Reported measurements

Fe3GeTe2 (transition from ferromagnetic state; phases coexist between 152 and 220 K) was studied experimentally, and its Néel temperature equals 152 K. Sr2NiReO6 (perovskite) was studied experimentally, and its Néel temperature equals 17 K. CaMnO3 (G-type antiferromagnetic) was studied experimentally, and its Néel temperature equals 117 K. As measured, V2O3 (R-3c, Cr2O3 type) is found to have a Néel temperature of 173 K. MnO (powder, approximate) was studied experimentally, and its Néel temperature equals 120 K. SmPt2Si2 was studied experimentally, and its Néel temperature equals 5.1 K. As measured, PrCo2Ge2 (upper limit of sine-modulated magnetic structure) is found to have a Néel temperature of 28.5 K. As measured, Yb2Ge2O7 (polycrystal, pyrochlore) is found to have a Néel temperature of 0.62 K. As measured, YbPtSb (F-43m, half-Heusler MgAgAs type) is found to have a Néel temperature of 0.34 K. As measured, (Na0.1Li0.9)2IrO3 is found to have a Néel temperature of 7 K. Na2Ni3(OH)2(PO4)2 (C2/m, powder, monoclinic) was studied experimentally, and its Néel temperature equals 33.4 K. As measured, NiO (Fm-3m, rocksalt, bulk) is found to have a Néel temperature of 525 K. LaTiO3 (perovskite, approximate) was studied experimentally, and its Néel temperature equals 140 K. As measured, NpSb (NaCl type) is found to have a Néel temperature of 207 K. Mn0.8Zn0.2 was studied experimentally, and its Néel temperature equals 280 K. As measured, GdC2 is found to have a Néel temperature of 43 K.